Reported measurements

Researchers measured Al2O3 (ceramic, 99.5% purity, 3.9 g/cm3) and found that its linear thermal expansion coefficient is 8.2 10⁻⁶/K. When Tl (hcp, 294 K) is measured, the linear thermal expansion coefficient is 28.1 10⁻⁶/K. When SnO2 (along c, 300 to 680 K) is measured, the linear thermal expansion coefficient is 5.6 10⁻⁶/K. When Pu (Im-3m, ε) is measured, the linear thermal expansion coefficient is 25.7 10⁻⁶/K. When Mn (γ, 273 to 293 K) is measured, the linear thermal expansion coefficient is 14.75 10⁻⁶/K. Researchers measured CeOs4P12 (Im-3, skutterudite, 100 to 300 K) and found that its linear thermal expansion coefficient is 5.08 10⁻⁶/K. When RbBr (Fm-3m, NaCl structure, 300 K) is measured, the linear thermal expansion coefficient is 36.9 10⁻⁶/K. When Ag (approximate value) is measured, the linear thermal expansion coefficient is 20 10⁻⁶/K. Researchers measured Fe2O3 (R-3c, hematite, along c, 298 K) and found that its linear thermal expansion coefficient is 9.34 10⁻⁶/K. Researchers measured AgGaS2 (in the basal plane, 298 to 973 K) and found that its linear thermal expansion coefficient is 20.1 10⁻⁶/K. When MgAl2O4 (Fd-3m, ceramic, spinel, mean up to the stated temperature) is measured, the linear thermal expansion coefficient is 9.4 10⁻⁶/K. Researchers measured Be (polycrystal, grade O-30H, contains minor BeO) and found that its linear thermal expansion coefficient is 11.46 10⁻⁶/K. When Mg (P63/mmc, hcp, in the basal plane, 288 to 308 K) is measured, the linear thermal expansion coefficient is 24.3 10⁻⁶/K. Researchers measured CaMg(CO3)2 (R-3, dolomite, along c, 313 K) and found that its linear thermal expansion coefficient is 20.6 10⁻⁶/K. Researchers measured Cu (commercially pure copper, 293 to 473 K) and found that its linear thermal expansion coefficient is 17.5 10⁻⁶/K. When MoB4 is measured, the linear thermal expansion coefficient is 6.5 10⁻⁶/K. Researchers measured KGd(WO4)2 (C2/c, along p) and found that its linear thermal expansion coefficient is 2.4 10⁻⁶/K. When ZrN (Fm-3m, NaCl type, 293 to 723 K) is measured, the linear thermal expansion coefficient is 6.13 10⁻⁶/K. When Si (298 K) is measured, the linear thermal expansion coefficient is 2.5 10⁻⁶/K. Researchers measured Th0.875Y0.125O1.9375 (ceramic, 298 to 1273 K) and found that its linear thermal expansion coefficient is 8.27 10⁻⁶/K. When Y3Fe4.3Al0.7O12 (polycrystal, garnet, 298 K) is measured, the linear thermal expansion coefficient is 8.1 10⁻⁶/K. Researchers measured HgCl (along c, 100 K) and found that its linear thermal expansion coefficient is 1.6 10⁻⁶/K. When CaMg(CO3)2 (R-3, dolomite, along c) is measured, the linear thermal expansion coefficient is 26 10⁻⁶/K. Researchers measured Cr (1500 K) and found that its linear thermal expansion coefficient is 14.9 10⁻⁶/K. When Cu (1200 K) is measured, the linear thermal expansion coefficient is 23.4 10⁻⁶/K. Researchers measured SiO2 (α-quartz, in the basal plane, 293 K) and found that its linear thermal expansion coefficient is 13.71 10⁻⁶/K. Researchers measured SiO2 (quartz (trigonal), along c, 298 K) and found that its linear thermal expansion coefficient is 7.4 10⁻⁶/K. When TiO2 (along a) is measured, the linear thermal expansion coefficient is 7.1 10⁻⁶/K. When K2SO4 (arcanite, along c, 298 K) is measured, the linear thermal expansion coefficient is 36.34 10⁻⁶/K. Researchers measured Ta (300 to 1673 K) and found that its linear thermal expansion coefficient is 7.3 10⁻⁶/K. Researchers measured Co (573 to 673 K) and found that its linear thermal expansion coefficient is 15.1 10⁻⁶/K. When Au (1073 K) is measured, the linear thermal expansion coefficient is 18.54 10⁻⁶/K.